In the laboratory, FeAsS (at 600 nm, arsenopyrite, maximum) shows a reflectance of 51 %. According to lab measurements, Cu (at 9000 nm, commercially pure, normal incidence) has a reflectance of 98.4 %. In the laboratory, Cu5FeS4 (bornite, approximate, visible light) shows a reflectance of 22 %. According to lab measurements, HgCl2 (at 117000 nm, residual-ray band) has a reflectance of 22.6 %.